## Al (293 to 773 K)
Measured results
linear thermal expansion coefficient: 27.4 10⁻⁶/K